compound, source, bond length [Å]
"Cu2O (cuprite, for Cu-O)", lab-measured, 1.849
"SiO2 (P42/mnm, stishovite, mean over octahedral Si site, for Si-O, 298 K)", lab-measured, 1.774